| formula | Seebeck coefficient [μV/K], experimental |
|---|---|
| ZrN0.92 | -5.5 |
| Rb (273 K) | -9.5 |